In the laboratory, MgO (film, with AlN, MgO's edge is higher) shows a size of the conduction band offset of 1.5 eV.

According to lab measurements, InAs (with AlSb, AlSb's edge is higher) has a size of the conduction band offset of 1.3 eV.

According to lab measurements, Al0.48In0.52As (film, lattice-matched to InP, with Ga0.47In0.53As) has a size of the conduction band offset of 0.52 eV.

In the laboratory, SiC (3C, with SiO2, SiO2's edge is higher) shows a size of the conduction band offset of 3.6 eV.